Values from experiment

H2PtCl6(H2O)6 | experimental | formation enthalpy -571.5 kcal/mol
NaNO2 (298 K) | experimental | formation enthalpy -88 kcal/mol
Sr(H2PO4)2 (298 K) | experimental | formation enthalpy -749.2 kcal/mol
FeSiO3 (298 K) | experimental | formation enthalpy -276 kcal/mol
TaB2 (298 K) | experimental | formation enthalpy -51.7 kcal/mol
InS (298 K) | experimental | formation enthalpy -33 kcal/mol
CoP3 (298 K) | experimental | formation enthalpy -65 kcal/mol
CoCO3 (298 K) | experimental | formation enthalpy -170 kcal/mol
CoCO3 (sphaerocobaltite, 298 K) | experimental | formation enthalpy -170.8 kcal/mol
BeAl2O4 (chrysoberyl) | experimental | formation enthalpy -549.8 kcal/mol
HgBr (298 K) | experimental | formation enthalpy -24.7 kcal/mol
FeS (298 K) | experimental | formation enthalpy -22.5 kcal/mol
In2Te (298 K) | experimental | formation enthalpy -19.1 kcal/mol
ErCl3 (298 K) | experimental | formation enthalpy -229.1 kcal/mol
KI(NH3)4 | experimental | formation enthalpy -153.4 kcal/mol
GeP (298 K) | experimental | formation enthalpy -6 kcal/mol
USi2 (298 K) | experimental | formation enthalpy -31.1 kcal/mol
CsCl (298 K) | experimental | formation enthalpy -106.4 kcal/mol
Kr(H2O)5 (solid, 298 K) | experimental | formation enthalpy -357.1 kcal/mol
SrO (heat of oxidation per mole of metal) | experimental | formation enthalpy -141.2 kcal/mol
Ce(NO3)3(H2O)4 (298 K) | experimental | formation enthalpy -588.9 kcal/mol
Ce(SO4)2 (298 K) | experimental | formation enthalpy -560 kcal/mol
KCrCl3 | experimental | formation enthalpy -203.7 kcal/mol
POBr3 | experimental | formation enthalpy -105.8 kcal/mol